Measured properties

composition, source, density [g/cm³]
B4C, measured, 2.5
ThCl4 (orthorhombic), measured, 4.6
"PbPo (Fm-3m, halite)", measured, 9.6
"Mg (polycrystal, hot-extruded, 0.12% porosity)", measured, 1.7
CaC2, measured, 2.2
CuF2, measured, 4.8
"GaSe (P63/mmc, hexagonal)", measured, 5
"Al23O27N5 (Fd-3m, ceramic, γ-AlON, spinel)", measured, 3.7
"Al2O3 (R-3c, corundum, specific gravity of natural mineral)", measured, 4
"PbAl3(AsO4)2(OH)5(H2O) (philipsbornite, from X-ray cell)", measured, 4.3
W (at STP), measured, 19
W (given as specific gravity), measured, 19
"Zr (hcp, 293 K)", measured, 6.5
"RbInSnSe4 (monoclinic, X-ray density)", measured, 4.6
"KH2PO4 (tetragonal, 298 K)", measured, 2.4
"Na2Ge2Se5 (orthorhombic, first modification)", measured, 4.1